According to lab measurements, Sb (calorimetric) has a Debye temperature of 220 K.
According to lab measurements, Cl2 (solid, low-temperature value, below 15 K, calorimetric) has a Debye temperature of 115 K.
According to lab measurements, Fe9(PO4)O8 (from Mössbauer absorption area, 232-850 K, paramagnetic) has a Debye temperature of 326 K.
According to lab measurements, Mg (from low-temperature T^3 heat capacity, calorimetric) has a Debye temperature of 400 K.